Measured properties

ZrO2 (298 K) | measured | formation enthalpy -1100 kJ/mol
Ba(N3)2(H2O) | measured | formation enthalpy -308 kJ/mol